Reported measurements

According to lab measurements, K (isothermal, 273 K) has a bulk modulus of 3.133 GPa.